Laboratory data

According to lab measurements, Na4ClSi9Al3O24 (at 589 nm, marialite, in the basal plane) has a refractive index of 1.532. In the laboratory, LiNbO3 (at 633 nm, listed as n0) shows a refractive index of 2.29. In the laboratory, Be3Al2Si6O18 (at 589 nm, beryl, lower of the two principal indices) shows a refractive index of 1.57. According to lab measurements, SiO2 (amorphous, at 3300 nm, fused silica, Corning 7940) has a refractive index of 1.412. According to lab measurements, KMnO4 (Pnma, at 589 nm, orthorhombic, H0_2) has a refractive index of 1.59. In the laboratory, CaB3O4(OH)3(H2O) (at 589 nm, colemanite) shows a refractive index of 1.59. According to lab measurements, ZnS (P63mc, at 750 nm, wurtzite, along c) has a refractive index of 2.327. According to lab measurements, Mn2Al3Si5AlO18 (at 589 nm, cordierite, greatest principal value) has a refractive index of 1.558. In the laboratory, GaSb shows a refractive index of 3.9. According to lab measurements, MgAlBO4 (at 589 nm, least principal value) has a refractive index of 1.672. In the laboratory, H2O (P63/mmc, at 400 nm, ice Ih, 253 K) shows a refractive index of 1.3199. In the laboratory, GaSe (at 3390 nm, in the basal plane) shows a refractive index of 2.814.